Laboratory data

When La2CoMnO6 (quenched from 1000 C) is measured, the Curie temperature is 245 K.
When ThCo5 is measured, the Curie temperature is 415 K.
Researchers measured Ni0.91Cr0.09 (polycrystal) and found that its Curie temperature is 124 K.
Researchers measured Ni50Mn37In2.6Sn10.4 (Fm-3m, L2_1 Heusler austenite, austenite phase, approximate) and found that its Curie temperature is 290 K.
When Ca2FeOsO6 (double perovskite, ferrimagnetic, approximate) is measured, the Curie temperature is 320 K.
When Ag5Cr3F14 (powder) is measured, the Curie temperature is 14 K.
When (Pd0.75Ag0.25)0.99Fe0.01 (polycrystal) is measured, the Curie temperature is 7.5 K.
When MnCr2O4 (spinel) is measured, the Curie temperature is 55 K.